Values from experiment

Tm2(SO4)3 (fit with temperature-independent term, 293 to 673 K) was studied experimentally, and its Curie-Weiss temperature equals -40 K.